Reported measurements

By experiment, one obtains for PdCl2 (298 K) a standard entropy of 25 cal/(mol K).

By experiment, one obtains for AlCl3 (298.15 K) a standard entropy of 26 cal/(mol K).

By experiment, one obtains for Fe3C (cementite, 298 K) a standard entropy of 25 cal/(mol K).

Measurements on Li2SO4(H2O) (298 K) yield a standard entropy of 39 cal/(mol K).

Measurements on NbCl5 (298 K) yield a standard entropy of 50 cal/(mol K).

By experiment, one obtains for Cu2S (chalcocite, 298 K) a standard entropy of 29 cal/(mol K).

Measurements on MgCl2 (chloromagnesite, 298 K) yield a standard entropy of 21 cal/(mol K).

Measurements on FeOCl (298 K) yield a standard entropy of 18 cal/(mol K).